- FeTiO3 (at 589 nm, ilmenite, natural mineral, along c): reflectance (lab-measured) 17.4 %
- Sb2S2O (kermesite, in air, visible light, rounded): reflectance (lab-measured) 25 %
- ZnS (P63mc, at 624 nm, wurtzite, natural mineral, very low iron): reflectance (lab-measured) 15.6 %
- FeTe2 (Pnnm, at 640 nm, frohbergite, R1, lower of bireflectance pair): reflectance (lab-measured) 53 %
- NH4Br (at 83000 nm, solid, residual-ray band): reflectance (lab-measured) 41.5 %
- Pb5Sb4S11 (at 600 nm, boulangerite, maximum): reflectance (lab-measured) 40 %
- Al (Fm-3m, at 10000 nm, fcc): reflectance (lab-measured) 97 %
- Al (film, at 8000 nm, evaporated film): reflectance (lab-measured) 98 %
- Pt (at 2000 nm): reflectance (lab-measured) 80.6 %
- Fe2O3 (at 300 nm, haematite): reflectance (lab-measured) 23 %
- Si (Fd-3m, at 4000 nm, diamond): reflectance (lab-measured) 30.1 %
- Fe0.898S (at 650 nm, hexagonal pyrrhotite, 47.3 at. % metals, in the basal plane): reflectance (lab-measured) 38.6 %